Reported measurements

formula & method & unit cell \\
\hline
BaAl2Si2O8 (paracelsian) & experiment & a = 8.58 Å, b = 9.583 Å, c = 9.08 Å \\
Th (α, cF4, 298 K) & experiment & a = 5.085 Å \\
Na7U6F31 (R-3, Na7Zr6F31 type, rhombohedral, hexagonal axes, along c) & experiment & c = 9.84 Å \\
GaN (α) & experiment & a = 3.189 Å, c = 5.184 Å \\
RhGe (orthorhombic) & experiment & a = 5.7 Å, b = 6.48 Å, c = 3.25 Å \\
K2CaNi(NO2)6 & experiment & a = 10.34 Å \\
Cu5Si (γ, cP20) & experiment & a = 6.22 Å \\
Gd10Mo2O21 (Fm-3m, powder, fluorite type, fcc) & experiment & a = 5.348 Å \\
NiP (NiP type (oP16)) & experiment & a = 6.05 Å, b = 4.881 Å, c = 6.89 Å \\
Ta (film, α (bcc), sputtered, may contain interstitial nitrogen) & experiment & a = 3.32 Å \\
PdTe2Cl12 (orthorhombic) & experiment & a = 9.76 Å, b = 7.24 Å, c = 11.11 Å \\
Nb0.7Tc0.3 (Im-3m, bcc) & experiment & a = 3.217 Å \\